Reported measurements

Measurements on Ca(UO2)2(AsO4)2(H2O)10 (I4/mmm, uranospinite, calculated from cell) yield a density of 3.2 g/cm³.

Measurements on CaSb10O10S6 (C2/c, sarabauite, directly measured, natural mineral) yield a density of 4.8 g/cm³.

Measurements on CuAlGeS4 (tetragonal, directly measured) yield a density of 3.4 g/cm³.

Measurements on VC (fcc) yield a density of 5.6 g/cm³.

Measurements on MgF2 (sellaite, natural mineral, specific gravity) yield a density of 3.1 g/cm³.

By experiment, one obtains for KNO2 (printed as specific gravity, 293 K) a density of 1.9 g/cm³.

Measurements on As (given as specific gravity) yield a density of 5.7 g/cm³.

Measurements on CsMnO4 yield a density of 3.5 g/cm³.

By experiment, one obtains for CaSiO3 (P21, parawollastonite, X-ray density from cell) a density of 2.9 g/cm³.

By experiment, one obtains for Pt (Fm-3m, fcc, 293 K) a density of 21 g/cm³.

By experiment, one obtains for BN (F-43m, zincblende, 298 K) a density of 3.5 g/cm³.

Measurements on Fe78B13Si9 (amorphous) yield a density of 7.2 g/cm³.

By experiment, one obtains for Al2O3 (specific gravity, 293 K) a density of 4 g/cm³.

Measurements on Cu (polycrystal, cast and wrought, annealed) yield a density of 9 g/cm³.

Measurements on ZnAl2Se4 (chalcopyrite type) yield a density of 4.4 g/cm³.

By experiment, one obtains for Li3Ge3Se6 (triclinic, calculated from lattice parameters) a density of 4.3 g/cm³.